Values from experiment

- WO3 (crystalline counterpart of passive film): band gap (experimental) 2.75 eV
- La2NiO4 (K2NiF4 type, stoichiometric): band gap (experimental) 4.0 eV
- PbTe (Fm-3m, NaCl type): band gap (experimental) 0.33 eV
- SrTiO3 (perovskite): band gap (experimental) 3.25 eV
- Ga2O3 (β, direct): band gap (experimental) 4.9 eV
- PbI2 (bulk): band gap (experimental) 2.5 eV
- Al2O3: band gap (experimental) 9.5 eV
- InAs0.32P0.68 (film, approximate value, 298 K): band gap (experimental) 0.96 eV
- Fe2O3 (hematite): band gap (experimental) 2.1 eV
- Bi2Te3 (bulk, 298 K): band gap (experimental) 0.13 eV
- SnTe (approximate, 4 K): band gap (experimental) 0.3 eV
- AlN (direct): band gap (experimental) 6.28 eV
- Rb2Ge4Se10 (monoclinic): band gap (experimental) 2.48 eV
- Zn0.83Mg0.17O (film): band gap (experimental) 3.6 eV
- ZnO (at high temperatures): band gap (experimental) 2.62 eV
- CdTlTe2 (α (trigonal), thermal gap, conductivity): band gap (experimental) 0.18 eV